## BN (zincblende, indirect, 300 K)
Experimental results
band gap: 6.4 eV

## SrSe (Fm-3m, NaCl type, indirect, X conduction band to Gamma valence band, 2 K)
Experimental results
band gap: 3.81 eV

## SiC (3C)
Experimental results
band gap: 2.42 eV

## Hg0.67Cd0.33Te (optical absorption, 298 K)
Experimental results
band gap: 0.35 eV

## DyB66 (thermal gap from intrinsic conductivity, electrical conductivity vs temperature)
Experimental results
band gap: 0.72 eV

## Cu(In0.69Ga0.31)(Se0.46S0.54)2 (film)
Experimental results
band gap: 1.49 eV

## AlP (cubic, indirect (X), fit extrapolated to 0 K, 0 K)
Experimental results
band gap: 2.49 eV

## Ga0.51In0.49P
Experimental results
band gap: 1.96 eV

## BiYWO6
Experimental results
band gap: 2.7 eV

## Cd0.07Zn0.93O (P63mc, film, wurtzite)
Experimental results
band gap: 2.99 eV

## In0.91Al0.09N (P63mc, film, wurtzite, zero-density gap, corrected for Burstein-Moss shift and renormalization, spectroscopic ellipsometry, 298 K)
Experimental results
band gap: 0.88 eV

## In0.48Ga0.52P (lattice matched to GaAs)
Experimental results
band gap: 1.97 eV

## AgInSe2 (I-42d, chalcopyrite, direct)
Experimental results
band gap: 1.2 eV

## Dy2SnSe5
Experimental results
band gap: 1.7 eV

## CuInS2 (chalcopyrite)
Experimental results
band gap: 1.5 eV

## ZnS (wurtzite, direct, 300 K)
Experimental results
band gap: 3.91 eV

## FeP2 (Pnnm, ceramic, marcasite/loellingite type, approximate thermal gap, from slope Eg/2kT, resistivity vs temperature, 550 to 800 K)
Experimental results
band gap: 0.4 eV

## GaN (P63mc, wurtzite, direct, reflectivity)
Experimental results
band gap: 3.6 eV

## Tl6SI4
Experimental results
band gap: 2.04 eV

## GaAs (zinc blende, direct)
Experimental results
band gap: 1.44 eV

## GaP (F-43m, zincblende, 300 K)
Experimental results
band gap: 2.26 eV

## ZnO (P63mc, wurtzite)
Experimental results
band gap: 3.44 eV

## Cd0.55Mn0.45Te (E0 gap, from fit to two-LO1-phonon resonance, resonant Raman scattering, 300 K)
Experimental results
band gap: 2.04 eV

## Bi24AlO39
Experimental results
band gap: 2.46 eV